{"formula": "Ho (given as specific gravity, 293 K)", "source": "experimental", "density [g/cm³]": 8.8}
{"formula": "Fe0.879Si0.121 (6.5 wt% Si)", "source": "experimental", "density [g/cm³]": 7.5}